Measured properties

- Cs3CoF6 (powder, indexed as cubic, lattice actually slightly distorted): unit cell (experimental) a = 9.22 Å
- NiS (R3m, powder, millerite): unit cell (experimental) a = 9.61 Å
- SiC (cubic): unit cell (experimental) a = 4.357 Å
- MgFeTaO5 (pseudobrookite, Cmcm setting, 293 K): unit cell (experimental) a = 3.788 Å, b = 9.999 Å, c = 10.179 Å
- Ce (β, hexagonal, 298 K): unit cell (experimental) a = 3.673 Å, c = 11.802 Å
- SrCO3 (strontianite): unit cell (experimental) a = 5.128 Å, b = 8.421 Å
- Tb2Ge3Se9 (orthorhombic): unit cell (experimental) a = 6.66 Å, b = 11.81 Å, c = 22.3 Å
- Sr(Sn0.68Pb0.32)3 (P63/mmc, PuAl3 type): unit cell (experimental) a = 6.97 Å, c = 16.755 Å
- Mn7C3 (orthorhombic): unit cell (experimental) a = 4.546 Å, b = 6.959 Å, c = 11.976 Å
- CrP (MnP type, 298 K): unit cell (experimental) a = 3.114 Å, b = 6.018 Å, c = 5.36 Å
- LiNiO2 (layered, hexagonal): unit cell (experimental) a = 2.88 Å, c = 14.18 Å
- W (bcc, 298 K): unit cell (experimental) a = 3.16 Å